Measurements on ZnO (ceramic, sintered pellets, in air, for Zn, 1223 to 1653 K) yield an activation energy of diffusion of 3.2 eV. By experiment, one obtains for Ag (self-diffusion, volume diffusion, for Ag) an activation energy of diffusion of 1.9926 eV. By experiment, one obtains for Si (doubly negative defect term only, for P) an activation energy of diffusion of 4.37 eV. Measurements on Si0.3Ge0.7 (for Ge, 963 to 1288 K) yield an activation energy of diffusion of 4.05 eV. Measurements on SiC (P63mc, 6H, fast component, along (001), for Be, 1973 to 2523 K) yield an activation energy of diffusion of 3.1 eV. By experiment, one obtains for Si (neutral-vacancy component of diffusivity, for Bi) an activation energy of diffusion of 3.85 eV. Measurements on Pd (dilute hydrogen isotope in solid Pd, for D, 293 to 373 K) yield an activation energy of diffusion of 0.2233 eV. Measurements on Zn (hcp, for Zn) yield an activation energy of diffusion of 0.891 eV.